Measured properties

[experimental] Au (4f line, used as energy-scale calibration reference, for Au): core-level binding energy = 84 eV
[experimental] Cu (2p3/2, for Cu): core-level binding energy = 932.6 eV
[experimental] Ho (5p3/2, for Ho): core-level binding energy = 24.1 eV
[experimental] Zn (3p3/2, relative to vacuum level (work function added), for Zn): core-level binding energy = 93 eV
[experimental] Hf (5p3/2, for Hf): core-level binding energy = 29.9 eV
[experimental] WO3 (1s, C 1s = 285.0 eV reference, for O): core-level binding energy = 531 eV
[experimental] NiO (film, 2p3/2 main line, thin oxide on Ni, relative to Ni Fermi level, for Ni): core-level binding energy = 854.4 eV
[experimental] HfO2 (1s, referenced to C 1s at 285.0 eV, for O): core-level binding energy = 530.6 eV
[experimental] K4W(CN)8 (4f7/2, for W): core-level binding energy = 32.8 eV
[experimental] SiO2 (quartz, 2p, for Si): core-level binding energy = 103 eV
[experimental] ZnS (powder, 2p, lower-energy peak of doublet, for S): core-level binding energy = 161.82 eV
[experimental] Ta (4f7/2, for Ta): core-level binding energy = 22 eV
[experimental] KI (4d3/2, relative to conduction band bottom, for I): core-level binding energy = 54 eV
[experimental] Ag (3d3/2, for Ag): core-level binding energy = 374.2 eV
[experimental] InF3 (3d5/2, for In): core-level binding energy = 445.9 eV
[experimental] Mg (L1 (2s), for Mg): core-level binding energy = 89.4 eV
[experimental] LaB6 ((001) face, 5p1/2, relative to Fermi level, for La): core-level binding energy = 20.2 eV
[experimental] NaI (3s1/2, relative to conduction band bottom, for I): core-level binding energy = 1073.2 eV
[experimental] Ce2Mo4O15 (3d5/2, approximate, referenced to C 1s = 284.6 eV, for Mo): core-level binding energy = 232.6 eV
[experimental] CuO (1s, referenced to adventitious C 1s at 284.9 eV, for O): core-level binding energy = 529.8 eV
[experimental] SiO2 (film, O 1s, plasma CVD film from HMDSO with oxygen at 250 C, C 1s reference 285.0 eV, for O): core-level binding energy = 533 eV
[experimental] CdTe (4d5/2, relative to valence band top, for Te): core-level binding energy = 39.75 eV
[experimental] C3N4 (powder, graphitic, N 1s, bridging nitrogen N-(C)3, adventitious carbon at 284.6 eV, for N): core-level binding energy = 399.6 eV
[experimental] Cu2ZnSnS4 (film, 2p1/2, electrodeposited and sulfurized film, for Zn): core-level binding energy = 1045.3 eV